Values from experiment

- ErAl3: Néel temperature (experimental) 5 K
- K3MoCl6: Néel temperature (experimental) 6.6 K
- Tb0.635Y0.365Sb: Néel temperature (experimental) 8.8 K
- Sr2DyRuO6 (double perovskite): Néel temperature (experimental) 44 K
- FeOOH (α): Néel temperature (experimental) 403 K
- FeOOH (Pnma, goethite): Néel temperature (experimental) 403 K
- Cu(NH3)4SO4(H2O): Néel temperature (experimental) 0.42 K
- ThMn2Ge2 (I4/mmm, tetragonal): Néel temperature (experimental) 400 K
- LaMnO3 (orthorhombically distorted perovskite, approximate, under 5% Mn4+): Néel temperature (experimental) 150 K
- Tb (basal plane helical order): Néel temperature (experimental) 228 K
- TbNi2B2C (unchanged in fields along c up to 5.5 T): Néel temperature (experimental) 15 K
- CeSb0.29Te0.71 (Fm-3m, rocksalt): Néel temperature (experimental) 1.3 K
- CeInCu2: Néel temperature (experimental) 1.1 K
- Li2IrO3 (β, incommensurate spiral order): Néel temperature (experimental) 38 K
- TbOCl: Néel temperature (experimental) 4 K
- NaCu2O2 (Pnma): Néel temperature (experimental) 13.4 K
- Fe0.03Cr0.97: Néel temperature (experimental) 250 K
- Mn3Ge (hexagonal): Néel temperature (experimental) 360 K
- HoCoSn: Néel temperature (experimental) 7.8 K
- Ba3LiIr2O9 (hexagonal perovskite): Néel temperature (experimental) 75 K
- La1.875Ba0.125CuO4 (approximate, antiferromagnetic-like order): Néel temperature (experimental) 35 K
- DyBe13: Néel temperature (experimental) 9 K
- Er0.5Tb0.5 (polycrystal, basal plane helical order): Néel temperature (experimental) 170 K
- Cr3Se4: Néel temperature (experimental) 80 K
- KNiF3: Néel temperature (experimental) 250 K
- Pr4Pt9Al13 (polycrystal): Néel temperature (experimental) 2.6 K
- Mn0.253Pd0.747 (long-period antiphase-domain superstructure): Néel temperature (experimental) 220 K
- EuNiO3 (monoclinically distorted perovskite, bulk compound): Néel temperature (experimental) 205 K
- CuO (C2/c, ceramic, monoclinic, upper transition TN2, to incommensurate spiral phase; collinear phase below about 213 K): Néel temperature (experimental) 230 K
- CeP: Néel temperature (experimental) 10 K
- EuSe (metamagnetic): Néel temperature (experimental) 4.6 K
- Ca2FeGaO5: Néel temperature (experimental) 315 K